Reported measurements

[experimental] FeCO3: density = 3.85 g/cm³
[experimental] HfB2 (hexagonal): density = 11.19 g/cm³